{"formula": "UPt3 (hexagonal)", "source": "experimental", "elastic constant C66 [GPa]": 83.6}
{"formula": "KAlSi3O8 (orthoclase, natural mineral, first of two data sets)", "source": "experimental", "elastic constant C66 [GPa]": 34.2}
{"formula": "BaSO4 (barite, 298 K)", "source": "experimental", "elastic constant C66 [GPa]": 27.78}
{"formula": "SiO2 (quartz)", "source": "experimental", "elastic constant C66 [GPa]": 40.5}
{"formula": "Ti", "source": "experimental", "elastic constant C66 [GPa]": 35.2}
{"formula": "Al2SiO5 (andalusite)", "source": "experimental", "elastic constant C66 [GPa]": 112.3}
{"formula": "U", "source": "experimental", "elastic constant C66 [GPa]": 74.3}
{"formula": "SiO2 (α-quartz)", "source": "experimental", "elastic constant C66 [GPa]": 39.87}
{"formula": "ZnO (hexagonal 6 mm, 298 K)", "source": "experimental", "elastic constant C66 [GPa]": 45}
{"formula": "LiGaO2 (orthorhombic)", "source": "experimental", "elastic constant C66 [GPa]": 69}
{"formula": "GeO2 (P42/mnm, rutile structure, 298 K)", "source": "experimental", "elastic constant C66 [GPa]": 258.4}
{"formula": "ZnO (P63mc, wurtzite)", "source": "experimental", "elastic constant C66 [GPa]": 43.9}
{"formula": "KAl3Si3O10(OH)2 (muscovite, natural crystal, monoclinic treated as hexagonal, 298 K)", "source": "experimental", "elastic constant C66 [GPa]": 67.8}
{"formula": "In (bct, 371 K)", "source": "experimental", "elastic constant C66 [GPa]": 10.3}
{"formula": "In (tetragonal)", "source": "experimental", "elastic constant C66 [GPa]": 12.1}
{"formula": "Co (P63/mmc, hcp, 298 K)", "source": "experimental", "elastic constant C66 [GPa]": 70.6}